CeRh₂ has no band gap: it is a metal.

RhGe₄ has a band gap of 0 eV. It is a metal.